[experimental] Ta (low-temperature limit, normal state, calorimetric): Debye temperature = 231 K
[experimental] Cs8Cd4Sn42 (type-I clathrate, diffraction): Debye temperature = 179 K
[experimental] KCl (sylvine, best fit of Debye curve to heat capacity over the range, calorimetric, 23 to 550 K): Debye temperature = 230 K
[experimental] Cr (calorimetric): Debye temperature = 606 K